Experiment gives Ni (for Be, 1293 to 1673 K) an activation energy of diffusion of 193.4 kJ/mol.
Experiments find that U (α, for H, 663 to 903 K) has an activation energy of diffusion of 46.47 kJ/mol.
Experiments find that MgO (for Mg) has an activation energy of diffusion of 305 kJ/mol.
Experiment gives Cu2O (self-diffusion, for Cu, 1073 to 1323 K) an activation energy of diffusion of 151.1 kJ/mol.
Experiment gives AlSb (for Cu, 420 to 770 K) an activation energy of diffusion of 34.5 kJ/mol.
Experiments find that Th0.98U0.02O2 (>95% dense, reactor irradiated, for Te, 1290 to 1790 K) has an activation energy of diffusion of 490 kJ/mol.
Experiments find that Au (polycrystal, for Pd, 973 to 1273 K) has an activation energy of diffusion of 195.1 kJ/mol.
Experiments find that Ni (polycrystal, for Hf, 1023 to 1423 K) has an activation energy of diffusion of 251 kJ/mol.
Experiments find that Zr (β, for W, 1173 to 1523 K) has an activation energy of diffusion of 233 kJ/mol.
Experiment gives Fe (for C, 1073 to 1673 K) an activation energy of diffusion of 142.4 kJ/mol.
Experiment gives Be (hcp, for Be, in the basal plane, 836 to 1342 K) an activation energy of diffusion of 157.4 kJ/mol.
Experiment gives Al0.9594Mg0.0406 (interdiffusion, for Mg, 690 to 818 K) an activation energy of diffusion of 122 kJ/mol.
Experiment gives Cr0.819Ni0.181 (polycrystal, for Cr, 1423 to 1688 K) an activation energy of diffusion of 259.6 kJ/mol.
Experiments find that SiO2 (amorphous, for Si, 1373 to 1673 K) has an activation energy of diffusion of 579 kJ/mol.
Experiments find that Fe0.9127Cr0.0873 (polycrystal, α, paramagnetic, for Fe) has an activation energy of diffusion of 247.9 kJ/mol.
Experiment gives Na (for Na, 273 to 368 K) an activation energy of diffusion of 43.7 kJ/mol.
Experiments find that UO2 (for Xe, 1673 to 2473 K) has an activation energy of diffusion of 579.13 kJ/mol.
Experiments find that Pb (for Pb) has an activation energy of diffusion of 116.81 kJ/mol.
Experiments find that Fe (Im-3m, α (A2), representative literature value, for Fe) has an activation energy of diffusion of 240 kJ/mol.
Experiment gives Ni (volume diffusion, for S, 1073 to 1498 K) an activation energy of diffusion of 218.6 kJ/mol.
Experiments find that Fe0.9896Mn0.0104 (polycrystal, for Mn, 983 to 1573 K) has an activation energy of diffusion of 249.5 kJ/mol.
Experiments find that Ge (Fd-3m, diamond, representative literature value, for Ge) has an activation energy of diffusion of 290 kJ/mol.
Experiment gives Fe (γ, for Nb, 1210 to 1604 K) an activation energy of diffusion of 267 kJ/mol.
Experiment gives CdS (same parallel and perpendicular to c, for Cu, 723 to 1023 K) an activation energy of diffusion of 73.7 kJ/mol.
Experiment gives Ni3Al (for Ni) an activation energy of diffusion of 300 kJ/mol.
Experiment gives Pt (dilute, for Pt) an activation energy of diffusion of 276 kJ/mol.
Experiment gives Al (for Al) an activation energy of diffusion of 142.3 kJ/mol.
Experiment gives Fe (Im-3m, α, interstitial solute, for N) an activation energy of diffusion of 76.2 kJ/mol.
Experiments find that MgAl2O4 (for Mg) has an activation energy of diffusion of 359.5 kJ/mol.
Experiments find that Fe0.9969Mo0.0031 (for Fe, 973 to 1163 K) has an activation energy of diffusion of 315.7 kJ/mol.
Experiment gives Fe3Al (A2/B2, approximate composition, for Ni) an activation energy of diffusion of 310 kJ/mol.
Experiment gives Fe0.847Si0.153 (for Fe, 1013 to 1373 K) an activation energy of diffusion of 219 kJ/mol.